According to lab measurements, Ga2Se3 (F-43m, zincblende, disordered metal vacancies) has a unit cell of a = 5.429 Å.
In the laboratory, Dy6Ge2.5S14 (hexagonal) shows a unit cell of a = 9.73 Å, c = 5.82 Å.
In the laboratory, PbSO3 (scotlandite) shows a unit cell of a = 4.505 Å, b = 5.333 Å, c = 6.405 Å.
According to lab measurements, Sr3GdRhO6 (R-3c, powder, K4CdCl6 type) has a unit cell of a = 9.784 Å, c = 11.42 Å.